Experiment gives Na22K(SO4)9(CO3)2Cl (P63/m, hanksite) a density of 2.56 g/cm³.

Experiment gives TiSi2 (orthorhombic) a density of 4.07 g/cm³.

Experiment gives Si (film, polysilicon) a density of 2.32 g/cm³.

Experiment gives Pr (given as specific gravity) a density of 6.772 g/cm³.

Experiments find that CsIO4 (Pnma, H0_4) has a density of 4.259 g/cm³.

Experiments find that MgSiO3 (orthorhombic perovskite) has a density of 4.108 g/cm³.

Experiments find that AsSb (R-3m, allemontite, calculated from lattice constants) has a density of 6.277 g/cm³.

Experiments find that (NH4)2MoO4 (298 K) has a density of 2.276 g/cm³.